B₄LuRu₄ has an energy gap of 0 eV. It is a metal.

Eg(Lu₃Al₅O₁₂) = 7.0 eV.